Reported measurements

compound	unit cell (measured)
Bi2Sr2Ca2Cu3O10 (film, high-Tc phase (2223), c-axis oriented as-deposited film on MgO, oxygen content not determined)	c = 37.2 Å
Hg2ClO (terlinguaite)	a = 12.01 Å, b = 5.91 Å, c = 9.49 Å
Sm (R-3m, α-Sm (rhombohedral), hexagonal cell, 298 K)	a = 3.62 Å, c = 26.25 Å
UBe12.99Al0.01	a = 10.26 Å